Values from experiment

formula & method & unit cell \\
\hline
BC2N (hexagonal) & experiment & a = 2.482 Å \\
CrB2 (P6/mmm, C32) & experiment & c = 3.07 Å \\
PbO1.516 (β' pseudocubic defect-fluorite, pseudocubic cell) & experiment & a = 5.456 Å \\
Al(UO2)2(PO4)2(OH)(H2O)8 (threadgoldite) & experiment & a = 20.25 Å, b = 9.85 Å, c = 19.75 Å \\
CoF2 (P42/mnm, rutile) & experiment & a = 4.7 Å, c = 3.18 Å \\
RbPaO3 (cubic perovskite) & experiment & a = 4.368 Å \\
Cu2As (P4/nmm, Cu2Sb type) & experiment & a = 3.788 Å, c = 5.942 Å \\
NaDy(WO4)2 (I41/a, scheelite) & experiment & a = 5.217 Å \\
Rh(NH3)5Cl3 & experiment & a = 13.33 Å, b = 10.43 Å, c = 6.73 Å \\
CaB6 (Pm-3m, D2_1 (CaB6 type)) & experiment & a = 4.14 Å \\
NdN (Fm-3m, B1) & experiment & a = 5.132 Å \\
UOs2 (Fd-3m, MgCu2 type) & experiment & a = 7.497 Å \\
BiPO4 & experiment & a = 4.882 Å, b = 7.068 Å, c = 4.704 Å \\
CuO & experiment & a = 4.65 Å, c = 5.11 Å \\
GaSn2V2 (Acam setting) & experiment & a = 6.719 Å, b = 18.798 Å, c = 5.603 Å \\
PrFe4Sb12 (Im-3, skutterudite) & experiment & a = 9.129 Å \\
AgBi3S5 (pavonite homologue N=5) & experiment & a = 13.31 Å, b = 4.04 Å, c = 16.42 Å \\
Ag2S (Im-3m, high-temperature bcc, 533 K) & experiment & a = 4.889 Å \\
Y0.60Pr0.40Ba2Cu3O7 (polycrystal, oxygen content 7-δ) & experiment & a = 3.834 Å, b = 3.9 Å, c = 11.687 Å \\
Ba6Y2Al4O15 (monoclinic) & experiment & b = 5.904 Å \\
FeF2 (TiO2 type) & experiment & a = 4.68 Å, c = 3.28 Å \\
BiTe (P-3m1, tsumoite) & experiment & a = 4.422 Å, c = 24.05 Å \\
V2C (α, orthorhombic ζ-Fe2N type) & experiment & a = 4.577 Å, b = 5.742 Å, c = 5.037 Å \\
Co(NH3)4(NO2)2NO3(H2O) (trans isomer) & experiment & a = 10.02 Å, b = 6.02 Å, c = 16.84 Å \\
(NH4)2NaFeF6 (Fm-3m, cubic elpasolite) & experiment & a = 8.484 Å \\
Pb5Sb8S17 (plagionite) & experiment & c = 20.03 Å \\
CdSe0.60Te0.40 (P63mc, powder, wurtzite) & experiment & a = 4.43 Å, c = 7.23 Å \\
TmRu3B2 (P6/mmm, hexagonal CeCo3B2 type) & experiment & a = 5.454 Å \\
V3Ga (Pm-3n, A15) & experiment & a = 4.82 Å \\
Ru3Sn7 (Im-3m, Ir3Sn7 type (D8f)) & experiment & a = 9.351 Å \\
Nd2Pd3Ge5 (U2Co3Si5 type) & experiment & a = 10.141 Å, b = 12.054 Å, c = 6.132 Å \\
LaNi5 (P6/mmm, CaCu5 type) & experiment & a = 5.014 Å, c = 3.983 Å \\